formula	unit cell (measured)
Co (Fm-3m, fcc, at the hcp-fcc transition, 690 K)	a = 3.56 Å
Gd5Si4 (powder, pseudo-Voigt peak shape)	a = 7.49 Å, b = 14.75 Å, c = 7.75 Å
TlFe4Sb12 (Im-3, filled skutterudite)	a = 9.2 Å
CuWO2F4(H2O)4	a = 5.54 Å, b = 9.88 Å, c = 7.49 Å